[experimental] Ga0.274Fe2.706O4 (K1, 290 K): magnetic anisotropy constant = -0.0098 MJ/m³
[experimental] MnFe2O4 (K1): magnetic anisotropy constant = -0.004 MJ/m³
[experimental] CrO2 (film, effective constant of 200 nm epitaxial film, low temperature): magnetic anisotropy constant = 0.013 MJ/m³
[experimental] CrBr3 (R-3, K1, 1.5 K): magnetic anisotropy constant = 0.094 MJ/m³
[experimental] Co (film, fcc, K1, cubic; thick film (~1000 A) on Cu, 0 K): magnetic anisotropy constant = -0.057 MJ/m³
[experimental] Tb3Fe5O12 (298 K): magnetic anisotropy constant = -0.001 MJ/m³
[experimental] Ni (cubic, K1, 298 K): magnetic anisotropy constant = -0.0057 MJ/m³
[experimental] Mn1.5Ga (film, L1_0, perpendicular anisotropy, MBE epitaxial film, 298 K): magnetic anisotropy constant = 2.17 MJ/m³
[experimental] FePt (disordered fcc, K1, cubic anisotropy): magnetic anisotropy constant = 0.006 MJ/m³
[experimental] Ga0.274Fe2.706O4 (K1, 200 K): magnetic anisotropy constant = -0.0131 MJ/m³
[experimental] FePt (CuAuI type, uniaxial Ku): magnetic anisotropy constant = 7 MJ/m³
[experimental] MnBi (P63/mmc, α (low-temperature phase), 300 K): magnetic anisotropy constant = 1.6 MJ/m³
[experimental] BaFe12O19 (magnetoplumbite, uniaxial constant K1' of hexagonal crystal, 298 K): magnetic anisotropy constant = 0.33 MJ/m³
[experimental] Fe0.35Ni0.65 (293 K): magnetic anisotropy constant = 0.0015 MJ/m³
[experimental] Fe0.513Co0.097Ni0.390 (K1, 298 K): magnetic anisotropy constant = 0.006 MJ/m³
[experimental] Mn0.96Co0.056Fe1.91O4 (200 K): magnetic anisotropy constant = 0.021 MJ/m³
[experimental] Ni0.25Fe2.75O4 (K1, 88 K): magnetic anisotropy constant = 0.0143 MJ/m³
[experimental] Co (hexagonal, K1, 298 K): magnetic anisotropy constant = 0.528 MJ/m³
[experimental] Fe3O4 (cubic): magnetic anisotropy constant = -0.012 MJ/m³
[experimental] BaFe18O27 (W-type hexagonal ferrite, 293 K): magnetic anisotropy constant = 0.3 MJ/m³
[experimental] La2Co14B (effective K1, 298 K): magnetic anisotropy constant = -1.4 MJ/m³
[experimental] Co (K1): magnetic anisotropy constant = 0.4 MJ/m³
[experimental] La0.6Lu2.1Sm0.3Ga0.9Fe4.1O12 (Ia-3d, film, garnet, uniaxial growth-induced Ku, (111) epitaxial film, along [111]): magnetic anisotropy constant = 0.0026645 MJ/m³
[experimental] PbFe12O19 (hexagonal, K1, 298 K): magnetic anisotropy constant = 0.22 MJ/m³